Task: give the experimental result for BaCl2 (298 K).
Answer: formation enthalpy -860.8 kJ/mol

Task: give the experimental result for NH4ClO4 (orthorhombic, 298 K).
Answer: formation enthalpy -295.8 kJ/mol

Task: give the experimental result for PH4I (tetragonal, 298 K).
Answer: formation enthalpy -69 kJ/mol

Task: give the experimental result for CuO (298 K).
Answer: formation enthalpy -165 kJ/mol

Q: What formation enthalpy has been measured for Cu2O (cuprite, 298 K)?
A: -170.6 kJ/mol.

Task: give the experimental result for Cu2O (298 K).
Answer: formation enthalpy -177.8 kJ/mol

Q: What formation enthalpy has been measured for Pd(NO3)2 (anhydrous, 298 K)?
A: -272 kJ/mol.

Q: What formation enthalpy has been measured for NH4HS (tetragonal, 298 K)?
A: -158 kJ/mol.

Task: give the experimental result for Al2Se3 (selected mean of two calorimetric values, 298.15 K).
Answer: formation enthalpy -532 kJ/mol

Q: What formation enthalpy has been measured for CuCl2(NH3)2?
A: -491 kJ/mol.

Q: What formation enthalpy has been measured for TiO (298 K)?
A: -518 kJ/mol.

Q: What formation enthalpy has been measured for Fe2O3 (hematite, 298 K)?
A: -822.54 kJ/mol.

Q: What formation enthalpy has been measured for Nd2(WO4)3?
A: -4580.6 kJ/mol.

Q: What formation enthalpy has been measured for Sr3U2O9 (298.15 K)?
A: -4620 kJ/mol.

Q: What formation enthalpy has been measured for NiS (α, 298 K)?
A: -94.14 kJ/mol.

Task: give the experimental result for K2S4 (orthorhombic).
Answer: formation enthalpy -472 kJ/mol